Values from experiment

Q: What refractive index has been measured for Fe2O3 (R-3c, at 589 nm, hematite, in the basal plane)?
A: 3.185.

Q: What refractive index has been measured for SiO2 (at 589 nm, quartz (amethyst), greatest principal value)?
A: 1.553.

Q: What refractive index has been measured for LiNbO3 (at 632.8 nm, lithium-rich, along c, 293 K)?
A: 2.189.

Q: What refractive index has been measured for GeO2 (at 589 nm, quartz type (hexagonal), along c)?
A: 1.735.

Task: give the experimental result for SiC (F-43m, 3C, infrared, 300 K).
Answer: refractive index 2.55

Task: give the experimental result for Pb2Zn2Fe5(AsO4)5O4 (P-1, at 589 nm, jamesite, middle principal value).
Answer: refractive index 1.995

Q: What refractive index has been measured for P2O5 (amorphous, glass)?
A: 1.5.

Task: give the experimental result for Si (at 2000 nm).
Answer: refractive index 3.45

Task: give the experimental result for BeO (at 589 nm, hexagonal, along c, 298 K).
Answer: refractive index 1.733

Task: give the experimental result for SiO2 (at 394 nm, quartz, in the basal plane, 296 K).
Answer: refractive index 1.5585

Q: What refractive index has been measured for TeO2 (P41212, at 6000 nm, paratellurite, along c)?
A: 2.159.

Task: give the experimental result for Pb2Zn2Fe5(AsO4)5O4 (P-1, at 589 nm, jamesite, least principal value).
Answer: refractive index 1.96

Task: give the experimental result for Ca(OCl)2 (at 589 nm, least principal value).
Answer: refractive index 1.545

Task: give the experimental result for MoO3(H2O)2 (P21/c, at 589 nm, sidwillite, greatest principal value).
Answer: refractive index 2.38

Task: give the experimental result for PbNb4O11 (at 1064.2 nm, along b, 298 K).
Answer: refractive index 2.301

Task: give the experimental result for KAlSiO4 (at 589 nm, kalsilite, natural mineral, 2.1% Na2O, 1.6% Fe2O3, along c).
Answer: refractive index 1.537

Task: give the experimental result for BaTiO3 (cubic perovskite, paraelectric phase).
Answer: refractive index 2.4

Q: What refractive index has been measured for SiO2 (at 589 nm, low tridymite, mean index)?
A: 1.477.

Q: What refractive index has been measured for CsI (at 10600 nm, CsCl type)?
A: 1.74.

Task: give the experimental result for (ZrO2)0.85(Y2O3)0.15 (at 589.3 nm, cubic).
Answer: refractive index 2.1352

Task: give the experimental result for PbO2 (at 589 nm).
Answer: refractive index 2.3

Task: give the experimental result for FeSO4(H2O)7 (at 589 nm, melanterite).
Answer: refractive index 1.48

Task: give the experimental result for Pb2OSO4 (at 589 nm, middle principal value).
Answer: refractive index 2.007

Q: What refractive index has been measured for AlN (film, at 633 nm, sputtered film)?
A: 2.11.